Experimental results

HgSe (F-43m, sphalerite) | measured | gap (negative if inverted) -0.07 eV
HgTe (F-43m, zincblende, 4.2 K) | measured | gap (negative if inverted) -0.3 eV
HgTe (Gamma6 below Gamma8) | measured | gap (negative if inverted) -0.3 eV
HgTe (extrapolated from Hg1-xCdxTe alloy gaps to x=0, 4.2 K) | measured | gap (negative if inverted) -0.3 eV